Values from experiment

- ZrN (Fm-3m, polycrystal, rock-salt, chemical diffusion, for N, 1623 to 1973 K): diffusion prefactor D0 (experimental) 0.06 cm²/s
- Ni0.904Ti0.096 (for Fe, 1223 to 1523 K): diffusion prefactor D0 (experimental) 16 cm²/s
- Ge (interstitial oxygen, for O, 553 to 1043 K): diffusion prefactor D0 (experimental) 0.4 cm²/s
- Si (neutral-vacancy component, for Al): diffusion prefactor D0 (experimental) 1.39 cm²/s
- AlNi (polycrystal, for In, 1273 to 1623 K): diffusion prefactor D0 (experimental) 0.00398 cm²/s
- Nb (interdiffusion, for Mo, 2073 to 2438 K): diffusion prefactor D0 (experimental) 1000 cm²/s
- AgBr (polycrystal, brominated, with excess Br, pressed tablets, for Br, 523 to 623 K): diffusion prefactor D0 (experimental) 1e-05 cm²/s
- Zr0.9897Nb0.0103 (for Zr, 1173 to 1473 K): diffusion prefactor D0 (experimental) 3.83e-05 cm²/s